[measured] Pt(NH3)2(NO2)2 (at 589 nm, greatest principal value): refractive index = 1.79
[measured] MgAl2O4 (Fd-3m, spinel, average refractive index): refractive index = 1.72
[measured] FeCl2 (at 589 nm, lawrencite, hexagonal crystal): refractive index = 1.567
[measured] CaCO3 (R-3c, at 589 nm, calcite, natural, early and late ore-stage, in the basal plane): refractive index = 1.6586